Experiment gives NbSi2 (298 K) a standard entropy of 69.9 J/(mol K).
Experiments find that P4Se3 (α, 298.15 K) has a standard entropy of 239.6 J/(mol K).
Experiments find that CaI2 (298 K) has a standard entropy of 143 J/(mol K).
Experiment gives AlP (F-43m, zinc blende, 298 K) a standard entropy of 47 J/(mol K).
Experiments find that AgO has a standard entropy of 57.35 J/(mol K).
Experiments find that MoCl5 (298 K) has a standard entropy of 238.4 J/(mol K).
Experiment gives CaSO4 (298 K) a standard entropy of 105.3 J/(mol K).
Experiments find that Cu2S (chalcocite, 298.15 K) has a standard entropy of 120.9 J/(mol K).
Experiments find that BaCeO3 (298.15 K) has a standard entropy of 144.3 J/(mol K).
Experiments find that BaCl2(H2O)2 (298 K) has a standard entropy of 203.1 J/(mol K).
Experiments find that NH4N3 (orthorhombic, 298 K) has a standard entropy of 113 J/(mol K).
Experiments find that SiC (hexagonal) has a standard entropy of 16 J/(mol K).